formula & method & melting point [°C] \\
\hline
KBr & experiment & 731 \\
K2Zn(SO4)2 & experiment & 470 \\
Na2SO4 & experiment & 881 \\
PbGa6Te10 (congruent, maximum slightly off stoichiometry towards PbTe) & experiment & 730 \\
TiAu (Pm-3m, γ, CsCl type, congruent) & experiment & 1495 \\
KMgCl3 & experiment & 490 \\
LaAg & experiment & 835 \\
S2F2 (thiosulfinyl fluoride isomer, S=SF2) & experiment & -165 \\